formula & method & formation enthalpy [kJ/mol] \\
\hline
EuCl3 (298 K) & experiment & -976 \\
ZnS (298.15 K) & experiment & -205.98 \\
PtBr4 (298.15 K) & experiment & -158.9 \\
CuN3 & experiment & 280 \\
SnO2 (cassiterite, 298 K) & experiment & -577.63 \\
SrCO3 (orthorhombic, 298 K) & experiment & -1220.1 \\
Sr3UO6 (weighted average of two sets of experiments, 298.15 K) & experiment & -3263.4 \\
CoCO3 (298 K) & experiment & -745.82 \\
BaO (298 K) & experiment & -527.6 \\
NaHSO4 (298 K) & experiment & -1105 \\
HgCl2 (orthorhombic, 298.15 K) & experiment & -226 \\
NaBO2 (trigonal, 298 K) & experiment & -976 \\
BaCl2 (298 K) & experiment & -860.64 \\
RbOH (298 K) & experiment & -418.8 \\
Rb2MoO4 & experiment & -1493.7 \\
SeO2 (298 K) & experiment & -229 \\
CoS (hexagonal) & experiment & -85 \\
B2O3 (amorphous, 298 K) & experiment & -1259 \\
SnS & experiment & -108 \\
CuI (298 K) & experiment & -69.04 \\
HfC0.96 (298 K) & experiment & -223.3 \\
Mn(OH)2 (precipitated, 298 K) & experiment & -695.4 \\
Rb2MoCl6 (298 K) & experiment & -1479 \\
H2TeO3 (orthorhombic) & experiment & -613 \\
ZnS (sphalerite, 298 K) & experiment & -206 \\
Ta2C (hexagonal, 298 K) & experiment & -208.4 \\
Cu2SnS3 (298 K) & experiment & -242.6 \\
NH4HSO4 (298 K) & experiment & -1027 \\
GeO2 (β, trigonal) & experiment & -555 \\
P4S4 (298 K) & experiment & -170.5 \\
SnCl2(H2O)2 (298 K) & experiment & -921.3 \\
Ta2C (α, hexagonal, 298 K) & experiment & -197.6 \\